Values from experiment

According to lab measurements, Fe2.625Cr0.375Al0.5Si0.5 (spontaneous magnetisation at 300 K, 300 K) has a saturation moment per atom of 0.775 μB.
According to lab measurements, Ni3(Cr(CN)6)2(H2O)15 (polycrystal, at 5 T, 2 K) has a saturation moment per atom of 0.139 μB.
In the laboratory, CoFe2O4 shows a saturation moment per atom of 0.543 μB.
In the laboratory, EuFe4Sb12 (filled skutterudite) shows a saturation moment per atom of 0.3 μB.
According to lab measurements, Rh2NiSn (in 66 kOe, 4.2 K) has a saturation moment per atom of 0.15 μB.
According to lab measurements, NiMnF6 (4.2 K) has a saturation moment per atom of 0.569 μB.
In the laboratory, FeSi0.5Ge0.5 (polycrystal, spontaneous moment) shows a saturation moment per atom of 0.1 μB.
According to lab measurements, Er3Ni7B2 (P63/mmc, at 7 T, 4.2 K) has a saturation moment per atom of 1.56 μB.
In the laboratory, Na5Cr3F14 (chiolite type) shows a saturation moment per atom of 0.135 μB.
According to lab measurements, FeCr2O4 (spinel, 4 K) has a saturation moment per atom of 0.12 μB.
According to lab measurements, Pr3Tl (Pm-3m, Cu3Au type, approximate value, per Pr) has a saturation moment per atom of 0.563 μB.
According to lab measurements, Mn3InN (perovskite, ferromagnetic, per Mn atom) has a saturation moment per atom of 0.618 μB.
According to lab measurements, Fe (low-temperature saturation) has a saturation moment per atom of 2.216 μB.
In the laboratory, CoV2O4 (spinel, 4.2 K) shows a saturation moment per atom of 0.19 μB.
In the laboratory, Tb0.48Y0.32Sm0.2Fe2 (4.2 K) shows a saturation moment per atom of 0.5 μB.
According to lab measurements, MnFe2O4 (polycrystal, spinel, quenched from 1150 C, 4.1 K) has a saturation moment per atom of 0.641 μB.
In the laboratory, CoCr2O4 (Fd-3m, spinel, 0 K) shows a saturation moment per atom of 0.0257 μB.
In the laboratory, Ni50Mn25Ga20Fe5 (martensite, at 9 T, nominal composition, 10 K) shows a saturation moment per atom of 0.79 μB.
According to lab measurements, CrO2 has a saturation moment per atom of 0.7 μB.
In the laboratory, Y3Fe4.8Mn0.2O11.8F0.2 (Ia-3d, garnet, 0 K) shows a saturation moment per atom of 0.255 μB.
According to lab measurements, Gd0.8Ho0.2Co5 has a saturation moment per atom of 0.262 μB.
In the laboratory, CoFe2O4 (inverse spinel) shows a saturation moment per atom of 0.563 μB.
According to lab measurements, Fe3N (ε) has a saturation moment per atom of 1.35 μB.
In the laboratory, MnCr2O4 (measured at 10 kOe, 4.2 K) shows a saturation moment per atom of 0.171 μB.
In the laboratory, Co2MnGa (Fm-3m, full Heusler) shows a saturation moment per atom of 1.01 μB.
According to lab measurements, Tm (P63/mmc, hcp) has a saturation moment per atom of 7.1 μB.
In the laboratory, Fe3O4 (Fd-3m, inverse spinel (magnetite), 0 K) shows a saturation moment per atom of 0.581 μB.
In the laboratory, NpOs2 shows a saturation moment per atom of 0.13 μB.
In the laboratory, Gd shows a saturation moment per atom of 7.5 μB.
In the laboratory, YCo2.5Cu1.5B (at 9 T, 4.2 K) shows a saturation moment per atom of 0.0583 μB.
According to lab measurements, Ni (lowest temperature) has a saturation moment per atom of 0.6 μB.
According to lab measurements, URhGe (approximate, along c) has a saturation moment per atom of 0.13 μB.